According to lab measurements, LaMnO3 (Pnma, perovskite, average over Jahn-Teller distorted octahedron, for Mn-O) has a bond length of 2 Å.
According to lab measurements, Os (P63/mmc, hcp, for Os-Os) has a bond length of 2.7 Å.
In the laboratory, ClF2SbF6 (triclinic, terminal F in anion, for Sb-F) shows a bond length of 1.8 Å.
In the laboratory, CaCO3 (R-3c, calcite structure, for Ca-O) shows a bond length of 2.4 Å.
According to lab measurements, Ca7(SiO4)3(OH)2 (chegemite, average over Ca coordination polyhedra, for Ca-O) has a bond length of 2.4 Å.
According to lab measurements, ZnF2 (for Zn-F) has a bond length of 2 Å.
In the laboratory, Hg (rhombohedral, for Hg-Hg) shows a bond length of 3 Å.
According to lab measurements, Ta (for Ta-Ta) has a bond length of 2.9 Å.
In the laboratory, BaCu2P4 (Fddd, for Ba-P) shows a bond length of 3.2 Å.
According to lab measurements, CuEu2S3 (Pnma, shortest of several Cu-S distances, for Cu-S) has a bond length of 2.3 Å.
According to lab measurements, KICl2 (for I-Cl) has a bond length of 2.5 Å.
According to lab measurements, AgCN (for C-N) has a bond length of 1.2 Å.
According to lab measurements, OsAs2 (Pnnm, powder, marcasite, four of the six bonds, for Os-As) has a bond length of 2.5 Å.
In the laboratory, ErP (Fm-3m, NaCl type (B1), for Er-P) shows a bond length of 2.8 Å.
According to lab measurements, SeOF2(NbF5) (for Se-F) has a bond length of 1.7 Å.
According to lab measurements, GdFe2 (Laves phase, for Gd-Gd) has a bond length of 3.2 Å.